According to lab measurements, Ni (polycrystal, constant flux density B) has a Young's modulus of 210 GPa.
In the laboratory, Al (minimum over crystal directions) shows a Young's modulus of 62 GPa.
According to lab measurements, SiO2 (amorphous, silica optical fibre) has a Young's modulus of 70 GPa.
In the laboratory, BaTiO3 (ceramic, commercial ceramic, manufacturer's value) shows a Young's modulus of 123 GPa.